{"formula": "Nb0.8Ti0.2 (chemical interdiffusion, smoothed against composition, for Nb, 1273 to 1863 K)", "source": "measured", "activation energy of diffusion [kcal/mol]": 63}
{"formula": "Al (for Fe, 793 to 933 K)", "source": "measured", "activation energy of diffusion [kcal/mol]": 61.64}
{"formula": "Pr (P63/mmc, polycrystal, dhcp, for Au, 883 to 1023 K)", "source": "measured", "activation energy of diffusion [kcal/mol]": 19.7}
{"formula": "InAs (F-43m, zinc blende, for Te, 873 to 1173 K)", "source": "measured", "activation energy of diffusion [kcal/mol]": 29.5}
{"formula": "Nd2O3 (self-diffusion, 99.999% pure, for O)", "source": "measured", "activation energy of diffusion [kcal/mol]": 31}
{"formula": "Pt (15 at.% Ni, for Ni)", "source": "measured", "activation energy of diffusion [kcal/mol]": 43.1}
{"formula": "Fe (fcc, interstitial, for H)", "source": "measured", "activation energy of diffusion [kcal/mol]": 10}
{"formula": "Al (Fm-3m, fcc, for Al, 723 to 923 K)", "source": "measured", "activation energy of diffusion [kcal/mol]": 34}